[measured] MgB12 (298 K): standard entropy = 21.32 cal/(mol K)
[measured] AlCl3 (298 K): standard entropy = 26.5 cal/(mol K)
[measured] W2C (298 K): standard entropy = 19.113 cal/(mol K)
[measured] CrCl2 (298 K): standard entropy = 27.6 cal/(mol K)
[measured] CaSO4(H2O)2 (selenite, 298 K): standard entropy = 46.4 cal/(mol K)
[measured] K (298 K): standard entropy = 15.2 cal/(mol K)
[measured] Tl2S (298 K): standard entropy = 36 cal/(mol K)
[measured] Rb2SiO3 (298 K): standard entropy = 36.2 cal/(mol K)
[measured] BaSeO4: standard entropy = 36.1 cal/(mol K)
[measured] NaAlSi3O8 (high albite, 298 K): standard entropy = 52.3 cal/(mol K)
[measured] CsBr (298 K): standard entropy = 27.02 cal/(mol K)
[measured] Mo (298 K): standard entropy = 6.8 cal/(mol K)
[measured] TaC (S(298.15 K) - S(0 K), zero-point entropy not included, 298.15 K): standard entropy = 10.1 cal/(mol K)
[measured] Bi2O3 (298 K): standard entropy = 36 cal/(mol K)
[measured] CdCl2(NH3)6 (298 K): standard entropy = 109.2 cal/(mol K)
[measured] Gd (P63/mmc, Mg type, 298 K): standard entropy = 16.24 cal/(mol K)
[measured] VO (f.c.c., 298 K): standard entropy = 9.32 cal/(mol K)
[measured] Al2Si2O5(OH)4 (halloysite, 298.15 K): standard entropy = 48.63 cal/(mol K)
[measured] KI (298 K): standard entropy = 25.2 cal/(mol K)
[measured] MgAl2O4 (spinel, 298 K): standard entropy = 19.25 cal/(mol K)
[measured] NiSeO3 (298 K): standard entropy = 24.7 cal/(mol K)
[measured] Fe3C (298 K): standard entropy = 25.7 cal/(mol K)
[measured] Ag2SO4 (II, 298 K): standard entropy = 47.8 cal/(mol K)
[measured] MnF2 (powder, 298.15 K): standard entropy = 22.25 cal/(mol K)
[measured] MgO (298 K): standard entropy = 6.55 cal/(mol K)
[measured] UO3 (γ, 298 K): standard entropy = 22.97 cal/(mol K)
[measured] MnCl2(H2O)4 (298 K): standard entropy = 72.5 cal/(mol K)
[measured] CaF2 (fluorite, 298 K): standard entropy = 16.39 cal/(mol K)
[measured] KCl (298 K): standard entropy = 19.8 cal/(mol K)
[measured] CuSO4(H2O) (A, 298 K): standard entropy = 34.68 cal/(mol K)
[measured] Al2SiO5 (Pnma, sillimanite, 298 K): standard entropy = 23 cal/(mol K)
[measured] SiO2 (β-cristobalite, low-temperature form, below 523 K, 298 K): standard entropy = 10.19 cal/(mol K)